{"formula": "V (bcc, for V)", "source": "lab-measured", "vacancy migration energy [eV]": 0.5}
{"formula": "Fe (α, bcc)", "source": "lab-measured", "vacancy migration energy [eV]": 0.55}
{"formula": "NaBr (for Na)", "source": "lab-measured", "vacancy migration energy [eV]": 0.62}
{"formula": "Si (doubly positive vacancy)", "source": "lab-measured", "vacancy migration energy [eV]": 0.32}
{"formula": "Sn (single vacancy; self-diffusion activation energy minus vacancy formation energy)", "source": "lab-measured", "vacancy migration energy [eV]": 0.53}
{"formula": "Si (doubly negative vacancy, V--)", "source": "lab-measured", "vacancy migration energy [eV]": 0.18}
{"formula": "KCl (from doped material, for K)", "source": "lab-measured", "vacancy migration energy [eV]": 0.74}
{"formula": "KI (doped material, for K)", "source": "lab-measured", "vacancy migration energy [eV]": 0.63}